Values from experiment

- Ni0.51Ti0.49 (polycrystal, martensite): linear thermal expansion coefficient (experimental) 6 10⁻⁶/K
- LaAlO3 (average): linear thermal expansion coefficient (experimental) 9.1 10⁻⁶/K
- Li (298 K): linear thermal expansion coefficient (experimental) 45 10⁻⁶/K
- Cu (at standard temperature): linear thermal expansion coefficient (experimental) 16.7 10⁻⁶/K